Reported measurements

formula & method & electronic permittivity \\
\hline
HgSe (F-43m, cubic) & experiment & 11 \\
NaCl (square of refractive index) & experiment & 2.2 \\
NaI (Fm-3m, rocksalt, long-wavelength electronic) & experiment & 3 \\
GaSe (P-6m2, ε, in the basal plane, 298 K) & experiment & 6.7 \\
KAlSi3O8 (orthoclase, var. adularia, at optical frequencies, along a) & experiment & 2.3 \\
Sb2Se3 (Sb2S3 type, in the basal plane, 300 K) & experiment & 14 \\
SnTe (Fm-3m, rock salt) & experiment & 45 \\
ZnS (cubic) & experiment & 5.1 \\